Experimental results

When ErFeO3 (Pnma, for Er, 1.25 K) is measured, the ordered moment is 5.8 μB.
When TbNiGe (Pnma, TiNiSi type, for Tb) is measured, the ordered moment is 9.1 μB.
Researchers measured FeRh (Pm-3m, CsCl type, antiferromagnetic phase, for Fe) and found that its ordered moment is 3.2 μB.
When ScMnO3 (P63cm, hexagonal, approximate, for Mn, 4.2 K) is measured, the ordered moment is 4 μB.
When CsVCl3 (P63/mmc, CsNiCl3 type, extrapolated to 0 K, for V) is measured, the ordered moment is 1.9 μB.
When CeMn2Si2 (approximate, common to the compound series, for Mn, 80 K) is measured, the ordered moment is 1.8 μB.
Researchers measured CrMnAs (P4/nmm, Cu2Sb type, M(I) site, mainly Cr, for Cr) and found that its ordered moment is 0.41 μB.
When Ba5Co5ClO13 (10H, tetrahedral Co4+ site, for Co) is measured, the ordered moment is 2.27 μB.
Researchers measured Ba2NiWO6 (perovskite, for Ni) and found that its ordered moment is 2.3 μB.
When YBa2Cu3O6.37 (3D-ordered moment at low temperature, Cu(2) site, reduced by hole-induced disorder, for Cu) is measured, the ordered moment is 0.3 μB.
Researchers measured Mn4N (ε, corner site Mn I (0,0,0), for Mn, 77 K) and found that its ordered moment is 3.85 μB.
Researchers measured Er (for Er, 4.2 K) and found that its ordered moment is 9 μB.
Researchers measured Rb3Mn2Cl7 (I4/mmm, Sr3Ti2O7 type, precipitated from solution, for Mn, along c) and found that its ordered moment is 4.3 μB.
Researchers measured UPt3 (approximate, for U) and found that its ordered moment is 0.02 μB.
Researchers measured YBa2Cu3O6 (in-plane Cu site, for Cu) and found that its ordered moment is 0.66 μB.
Researchers measured FeCo (ordered alloy, approximate, for Fe) and found that its ordered moment is 2.8 μB.